The gap is 3.49 eV for Pb₂Se₂O₇ and 2.8 eV for LaOCuSe.